Laboratory data

- PrBa2Cu3O7 (approximate value): static permittivity (experimental) 80
- Y2Ba0.7Sr0.3Cu0.75Zn0.25O5 (at microwave frequency): static permittivity (experimental) 16